[measured] MgSiO3 (perovskite, along b, 77 to 298 K): linear thermal expansion coefficient = 0 10⁻⁶/K
[measured] Sr0.5Ca0.5Zr4P6O24 (NaZr2P3O12 (NZP) type, along a): linear thermal expansion coefficient = -0.7 10⁻⁶/K
[measured] MgAl2O4 (ceramic, spinel, commercial ceramic, nominal composition, density 3.3 g/cm3, 293 to 1273 K): linear thermal expansion coefficient = 8.3 10⁻⁶/K
[measured] Pt (Fm-3m, fcc, 293.15 K): linear thermal expansion coefficient = 8.93 10⁻⁶/K
[measured] AgI (α-, β-AgI, 400 K): linear thermal expansion coefficient = -3.2 10⁻⁶/K
[measured] TiO2 (I41/amd, anatase, along a): linear thermal expansion coefficient = 4.68 10⁻⁶/K
[measured] CeSi2 (773 to 1173 K): linear thermal expansion coefficient = 13.1 10⁻⁶/K
[measured] AlN (P63mc, wurtzite, along a): linear thermal expansion coefficient = 5.27 10⁻⁶/K
[measured] Fe (mean from 0 C to an upper temperature of 600-1000 C): linear thermal expansion coefficient = 14.5 10⁻⁶/K
[measured] Pu (β, along a, 366 to 463 K): linear thermal expansion coefficient = 94 10⁻⁶/K
[measured] Al2O3 (along c): linear thermal expansion coefficient = 8.5 10⁻⁶/K
[measured] SiO2 (amorphous, 200 K): linear thermal expansion coefficient = -0.1 10⁻⁶/K
[measured] BP (F-43m, zincblende, 400 K): linear thermal expansion coefficient = 3.7 10⁻⁶/K
[measured] W (1273 to 2273 K): linear thermal expansion coefficient = 6.1 10⁻⁶/K
[measured] Cu (film, electroplated, cyanide bath): linear thermal expansion coefficient = 16.7 10⁻⁶/K
[measured] LiGd(MoO4)2 (I41/a, scheelite, in the basal plane, 473 to 873 K): linear thermal expansion coefficient = 8.5 10⁻⁶/K
[measured] Ta (100 K): linear thermal expansion coefficient = 4.8 10⁻⁶/K
[measured] AgGaS2 (I-42d, powder, chalcopyrite, along a, 301 K): linear thermal expansion coefficient = 8.88 10⁻⁶/K
[measured] HfC0.91 (298 to 1273 K): linear thermal expansion coefficient = 6.89 10⁻⁶/K
[measured] Zn (along c, 100 K): linear thermal expansion coefficient = 65.4 10⁻⁶/K
[measured] PbSe (100 K): linear thermal expansion coefficient = 17.4 10⁻⁶/K
[measured] Cr2GeC (along c): linear thermal expansion coefficient = 17.6 10⁻⁶/K
[measured] La (hexagonal): linear thermal expansion coefficient = 5.4 10⁻⁶/K
[measured] Ti (99.0% Ti, 366 K): linear thermal expansion coefficient = 8.55 10⁻⁶/K